compound	unit cell (experimental)
SiC (6H)	a = 3.073 Å, c = 15.079 Å
BaGa2GeS6 (trigonal)	a = 9.602 Å
Zr3AlC2 (P63/mmc)	a = 3.333 Å, c = 19.951 Å
Nd0.6Sr0.4Co0.6Mn0.4O3 (powder, orthorhombic GdFeO3-type perovskite, oxygen content 3-delta)	a = 5.376 Å, b = 5.422 Å, c = 7.604 Å
Ca2Os2O7 (face-centred cubic)	a = 10.22 Å
TlF (orthorhombic (B24))	a = 5.495 Å, b = 6.08 Å, c = 5.18 Å
As10Hg20Pd70 (P4/mmm, powder, TlAsPd5 type)	a = 3.99 Å, c = 6.95 Å
ZrMnNi (P63/mmc, C14, nominal composition, C14 and C15 coexist)	a = 4.992 Å, c = 8.146 Å
Ti4C2S2 (P63/mmc, hexagonal)	a = 3.21 Å, c = 11.2 Å
Pd3Pb2 (C7)	a = 4.465 Å, c = 5.709 Å
AgAlTe2 (I-42d, chalcopyrite, 298 K)	a = 6.3 Å, c = 11.84 Å
Mn3N2 (L'6)	a = 4.19 Å, c = 4.03 Å